Values from experiment

As measured, BaTe (Fm-3m, NaCl type) is found to have a unit cell of a = 6.986 Å.
Se (trigonal) was studied experimentally, and its unit cell equals a = 4.368 Å, c = 4.958 Å.
As measured, TmAsO4 (I41/amd, zircon) is found to have a unit cell of a = 7 Å, c = 6.256 Å.
Zr0.87Y0.13O1.94 (P42/nmc, tetragonal, along a, 298 K) was studied experimentally, and its unit cell equals a = 3.625 Å.